Reported measurements

Co (273 K) | lab-measured | resistivity 5.24 μΩ cm